composition	vacancy migration energy (experimental) [kJ/mol]
FeAl (Pm-3m, B2, approximate value)	165
Cu2O (activation enthalpy, from ratio of Cu self-diffusion to vacancy concentration, for Cu)	50